Measured properties

composition, source, Knoop hardness [kgf/mm²]
AlN (hexagonal), measured, 1300
"Al2O3 (ceramic, 100 g load, hot pressed)", measured, 2050